composition & method & hole mobility [cm²/(V s)] \\
\hline
InSb (low-field) & experiment & 850 \\
GaSb (F-43m, zincblende) & experiment & 750 \\
CdSe & experiment & 10 \\
Sb2Se3 (film, weakly p-type) & experiment & 42 \\
Mg3Sb2 & experiment & 80 \\
AlSb (zincblende, 300 K) & experiment & 420 \\
InSb (intrinsic, purest form, drift, 300 K) & experiment & 1250 \\
Ag0.75Sb0.75Ge0.25Te1.75 & experiment & 230 \\